Laboratory data

- Na3InSb2 (monoclinic): unit cell (experimental) a = 10.285 Å, b = 7.963 Å, c = 16.652 Å
- Gd2Cl3: unit cell (experimental) a = 15.237 Å, b = 3.896 Å, c = 10.179 Å
- LiInS2 (orthorhombic): unit cell (experimental) a = 6.893 Å, b = 8.058 Å, c = 6.482 Å
- HoB2C2 (P-42c, tetragonal): unit cell (experimental) a = 3.78 Å, c = 7.074 Å